By experiment, one obtains for TaC0.91 (load 50 g) a microindentation hardness of 2150 kgf/mm².

Measurements on Ta4.5Si (hexagonal) yield a microindentation hardness of 1100 kgf/mm².

Measurements on B4C (microcrystals) yield a microindentation hardness of 4210 kgf/mm².

By experiment, one obtains for NbSi2 (120 g load) a microindentation hardness of 900 kgf/mm².